Reported measurements

| formula | density [kg/m³], experimental |
|---|---|
| LiF (solid at melting point, 1121 K) | 2340 |
| Pu (δ′, 723 K) | 16010 |
| Ti (293 K) | 4540 |
| CrB | 6200 |
| Au (fcc, solid at the melting point, 1336 K) | 18280 |
| H2 (solid, at the triple point, 13.803 K) | 86.48 |
| Ba (600 K) | 3530 |
| W (cubic, 298 K) | 19254 |